FeAsO4(H2O)2 (at 589 nm, scorodite, natural crystal, Tsumeb, greatest principal value) by measurement -> refractive index 1.8
H2(NH4)Fe(PO4)2 (at 589 nm, least principal value) by measurement -> refractive index 1.7
ZnGeP2 (at 640 nm, along c, 300 K) by measurement -> refractive index 3.6
Ag3AsS3 (at 632.8 nm, along c) by measurement -> refractive index 2.7
CaMnSi2O6 (C2/c, at 589 nm, johannsenite, least principal value) by measurement -> refractive index 1.7
Al2O3 (sapphire, visible) by measurement -> refractive index 1.8
Y3Al5O12 (at 550 nm, Ce-activated) by measurement -> refractive index 1.8
CdO (at 589 nm, cubic, 298 K) by measurement -> refractive index 2.5
SiO2 (P42/mnm, at 589 nm, stishovite, in the basal plane) by measurement -> refractive index 1.8
BaPt(CN)4(H2O)4 (at 589 nm, middle principal value) by measurement -> refractive index 1.7
AlAs0.56Sb0.44 (at 1550 nm) by measurement -> refractive index 3.1
TiO2 (I41/amd, anatase, visible) by measurement -> refractive index 2.5